{"formula": "TcF4O (monoclinic)", "source": "lab-measured", "melting point [°C]": 134}
{"formula": "La2Zr2O7 (Fd-3m, pyrochlore, approximate)", "source": "lab-measured", "melting point [°C]": 2300}
{"formula": "CdGa3InSe7 (tetragonal)", "source": "lab-measured", "melting point [°C]": 847}
{"formula": "Bi2MoO6 (incongruent)", "source": "lab-measured", "melting point [°C]": 960}
{"formula": "TaFe2 (hexagonal)", "source": "lab-measured", "melting point [°C]": 1775}
{"formula": "GdP (Fm-3m, NaCl type)", "source": "lab-measured", "melting point [°C]": 2540}
{"formula": "HIO2F4", "source": "lab-measured", "melting point [°C]": 36}
{"formula": "Na3VSO3(H2O)10", "source": "lab-measured", "melting point [°C]": 18}
{"formula": "Fe2O3", "source": "lab-measured", "melting point [°C]": 1565}
{"formula": "LaAg3", "source": "lab-measured", "melting point [°C]": 955}
{"formula": "CsUF5 (congruent)", "source": "lab-measured", "melting point [°C]": 735}
{"formula": "CaWO4 (scheelite, congruent)", "source": "lab-measured", "melting point [°C]": 1580}
{"formula": "Se (gray)", "source": "lab-measured", "melting point [°C]": 217}
{"formula": "Cs2BaBr4", "source": "lab-measured", "melting point [°C]": 560}
{"formula": "LaGa (incongruent (peritectic decomposition))", "source": "lab-measured", "melting point [°C]": 1010}
{"formula": "ErCrO3", "source": "lab-measured", "melting point [°C]": 2300}
{"formula": "Fe0.478Al0.522 (Pm-3m, B2)", "source": "lab-measured", "melting point [°C]": 1270}
{"formula": "H2SO4(H2O)4 (congruent)", "source": "lab-measured", "melting point [°C]": -28.36}
{"formula": "TaC (cubic)", "source": "lab-measured", "melting point [°C]": 3877}
{"formula": "Ag6HgGeSe6 (polycrystal, γ, orthorhombic, congruent)", "source": "lab-measured", "melting point [°C]": 915}
{"formula": "Al23O27N5 (ceramic)", "source": "lab-measured", "melting point [°C]": 2140}
{"formula": "CuFeCl4", "source": "lab-measured", "melting point [°C]": 320}
{"formula": "Ni2P", "source": "lab-measured", "melting point [°C]": 1112}
{"formula": "SnCl2 (orthorhombic)", "source": "lab-measured", "melting point [°C]": 246}